## W (Im-3m, bcc)
Experimental results
mean surface energy: 2.8 J/m²

## SiO2
Experimental results
mean surface energy: 0.287 J/m²

## Al2O3 (γ (defect spinel), surface enthalpy, average over faces)
Experimental results
mean surface energy: 1.66 J/m²

## Co (β, 1610 to 1690 K)
Experimental results
mean surface energy: 2.424 J/m²